Experimental results

[measured] Ag5V3F14: magnetic order = ferrimagnetic
[measured] Ni (strong itinerant-electron ferromagnet): magnetic order = ferromagnetic
[measured] LaMnO3 (polycrystal, orthorhombic perovskite, A-type): magnetic order = antiferromagnetic
[measured] NdVO3 (orthorhombic, canted): magnetic order = antiferromagnetic
[measured] Fe2O3 (R-3c, hematite, spin-canted, parasitic ferromagnetism): magnetic order = antiferromagnetic
[measured] Cu2OSeO3 (powder): magnetic order = ferrimagnetic
[measured] CrSBr (film, exfoliated bilayer, antiferromagnetic between layers): magnetic order = antiferromagnetic
[measured] (La0.5Nd0.5)0.67Ca0.33MnO3 (16O sample; 18O sample has insulating ground state): magnetic order = ferromagnetic
[measured] NiPtF6: magnetic order = ferromagnetic
[measured] USb (Fm-3m, NaCl type, type AFM-I): magnetic order = antiferromagnetic
[measured] ScMnO3 (P63cm, hexagonal, LuMnO3 type): magnetic order = antiferromagnetic
[measured] DyFeAl (P63/mmc, MgZn2 type, Fe sublattice antiparallel to Dy sublattice): magnetic order = ferrimagnetic
[measured] DyH2 (cubic): magnetic order = antiferromagnetic
[measured] AgCrSe2: magnetic order = antiferromagnetic
[measured] La0.92Ca0.08MnO3 (A-type): magnetic order = antiferromagnetic
[measured] CrCl2 (Pnnm): magnetic order = antiferromagnetic